Rh (polycrystal, zero coverage limit, for CO, 298 K) | experimental | heat of adsorption 193 kJ/mol